Values from experiment

TeCl4 (monoclinic) | measured | melting point 224 °C